Reported measurements

composition	shear modulus (experimental) [GPa]
MgO (isotropic average from single-crystal moduli, 1000 K)	114.1
ZrO2	83
GaAs (F-43m, zincblende, single-crystal (C11-C12)/2, not polycrystal average, 300 K)	32.6
Rh (Fm-3m, fcc, annealed, 298 K)	147